Laboratory data

| compound | unit cell, measured |
|---|---|
| La1.5Sr0.5NiO4 (I4/mmm, powder) | a = 3.814 Å, c = 12.74 Å |
| TlPb4Sb7As2S18 (boscardinite) | c = 22.557 Å |
| CaSiO3 (wollastonite) | a = 7.94 Å, b = 7.32 Å, c = 7.07 Å |
| AgPbSbS3 (freieslebenite, monoclinic) | b = 12.79 Å |
| Cu2MnIn (Fm-3m, L2_1) | a = 6.18 Å |
| Ce5Ir4Sn10 (P4/mbm, Sc5Co4Si10 type) | a = 14.027 Å, c = 4.648 Å |
| Al4(OH)8Si4O10(H2O)4 (halloysite (endellite)) | a = 5.15 Å, b = 8.9 Å |
| CdBiS2Cl (orthorhombic) | a = 9.541 Å, b = 3.97 Å, c = 12.545 Å |